Laboratory data

Experiments find that BeB2 (ceramic, contains a small amount of Be2B, sample density 2.25 g/cm3) has a longitudinal speed of sound of 13 km/s.
Experiment gives CaMg(CO3)2 (dolomite) a longitudinal speed of sound of 7.3 km/s.
Experiments find that H2O (ice Ih, in the basal plane, 257 K) has a longitudinal speed of sound of 3.9 km/s.
Experiments find that ZrSiO4 (I41/amd, zircon, along [110]) has a longitudinal speed of sound of 8.4 km/s.